Table 6. Bandgap of some solids
Material	Eg (eV)
TlGaS2	2.45
CuGa3S5	2.4
Sn2S3	1.1
NaCu5S3	0.49
Cs2Hg3S4	2.81
Ag2ZnSiS4	3.28